{"formula": "ZnSe (for Se, 1273 to 1323 K)", "source": "lab-measured", "activation energy of diffusion [eV]": 2.7}
{"formula": "Lu (P63/mmc, polycrystal, hcp, for D)", "source": "lab-measured", "activation energy of diffusion [eV]": 0.63}
{"formula": "Si (for Li, 298 to 1623 K)", "source": "lab-measured", "activation energy of diffusion [eV]": 0.65}
{"formula": "Pt (Fm-3m, fcc, second term of two-exponential fit, for Pt, 773 to 1998 K)", "source": "lab-measured", "activation energy of diffusion [eV]": 4.05}
{"formula": "CaO (for Ca, 1273 to 1673 K)", "source": "lab-measured", "activation energy of diffusion [eV]": 1.48}
{"formula": "Cu (at 10% Sn, for Sn)", "source": "lab-measured", "activation energy of diffusion [eV]": 1.7432}
{"formula": "Ni (fcc, volume self-diffusion, for Ni)", "source": "lab-measured", "activation energy of diffusion [eV]": 2.96}
{"formula": "NaCl (Zn2+ impurity, limit of all impurity ions paired with vacancies, for Zn)", "source": "lab-measured", "activation energy of diffusion [eV]": 0.52}
{"formula": "SiO2 (amorphous, film, for As)", "source": "lab-measured", "activation energy of diffusion [eV]": 4.7}
{"formula": "Ni (through the grains (volume diffusion), for Ni)", "source": "lab-measured", "activation energy of diffusion [eV]": 2.8577}
{"formula": "InP (for S, 858 to 981 K)", "source": "lab-measured", "activation energy of diffusion [eV]": 1.94}
{"formula": "Si (interstitial oxygen, combined data from 540 K to melting point, for O)", "source": "lab-measured", "activation energy of diffusion [eV]": 2.54}